Reported measurements

composition, source, optical gap [eV]
"Ce2S3 (film, direct, SILAR film, after 1000 Gy gamma irradiation, UV-Vis transmission)", measured, 2.0
"Ca0.25La0.75TiO2.25N0.75 (powder, diffuse reflectance onset)", measured, 2.0